Experimental results

compound	electron mobility (experimental) [cm²/(V s)]
Ne (solid, solid at triple point, drift)	600
ZnO (P63mc, wurtzite, maximum versus temperature, along c, Hall, 60 K)	1350
AlAs (F-43m, 1e+19 carriers per cm³, zincblende, approximate, doping about 1e19 cm-3, 300 K)	40
ZnO (film, doped with about 0.20 at.% F, ALD film grown at 140 C, Hall)	44
InP (2e+16 carriers per cm³, n-type, as-grown LEC, Hall, 300 K)	3550
SiC (P63mc, 1e+16 carriers per cm³, 4H, donor density 1e16 cm-3, along c)	800
Ga0.47In0.53As (doping 1e16 cm-3, 300 K)	10000
CdS (300 K)	250